Laboratory data

compound & method & density [g/cm³] \\
\hline
NbCl5 (C2/m, monoclinic, calculated from X-ray cell) & experiment & 2.78 \\
(NH4)2ZnCl4 (orthorhombic, 298 K) & experiment & 1.879 \\
Be3Al2Si6O18 (P6/mcc, beryl, aquamarine variety, from specific gravity) & experiment & 2.69 \\
Fe2(SO4)3(H2O)7 (kornelite, specific gravity of mineral) & experiment & 2.306 \\
FeS2 (Pa-3, pyrite, natural mineral, typical average) & experiment & 5.01 \\
TiC (Fm-3m, ceramic, NaCl type, hot pressed, porosity below 2%, 296 K) & experiment & 4.93 \\
CsGa(SO4)2(H2O)12 & experiment & 2.11 \\
FeCr2O4 (chromite, specific gravity of mineral) & experiment & 5.1 \\
Rb2PtCl6 (cubic, 291 K) & experiment & 3.94 \\
Al2(UO2)3(PO4)2(OH)6(H2O)10 (P21/c, phuralumite, calculated from lattice constants) & experiment & 3.54 \\
Y2O3 (Ia-3, D5_3) & experiment & 5.01 \\
Lu & experiment & 9.82 \\
Au (24K gold, 99.9% pure) & experiment & 19.32 \\
Ni2(CO3)(OH)2(H2O) (otwayite, measured specific gravity) & experiment & 3.41 \\
Na2SO4 (Dy-doped phosphor) & experiment & 2.65 \\
RbPbPS4 (X-ray density, below the 182-184 K transition, 153 K) & experiment & 4.053 \\
NaNO3 (soda niter, mineral, specific gravity) & experiment & 2.29 \\
(NH4)2MnCl4(H2O)2 (P42/mnm, K2CuCl4(H2O)2 type, tetragonal, 293 K) & experiment & 1.912 \\
MgSiO3 (orthorhombic) & experiment & 3.16 \\
Th(SO4)2 & experiment & 4.23 \\
ZrSiO4 (I41/amd, zircon, calculated density, nonmetamict) & experiment & 4.66 \\
NdN (theoretical density, cubic) & experiment & 7.69 \\
Ca3N2 (pseudo-hexagonal) & experiment & 2.62 \\
NiI2 (R-3m, CdCl2 type, 298 K) & experiment & 5.834 \\
Fe (Im-3m, bcc, 293 K) & experiment & 7.8733 \\
TiO2 (I41/amd, anatase) & experiment & 3.85 \\
Ca2(B(OH)4)(AsO4) (I-4, cahnite, calculated from X-ray cell) & experiment & 3.16 \\
Gd2(SeO4)3(H2O)8 (monoclinic) & experiment & 3.309 \\
Cu (specific gravity at 60/60 F) & experiment & 8.92 \\
Mn2O3 (specific gravity) & experiment & 4.82 \\
Yb2Co17 (P63/mmc, Th2Ni17 type, X-ray density) & experiment & 9.248 \\
YAlO3 (Ce-doped) & experiment & 5.4 \\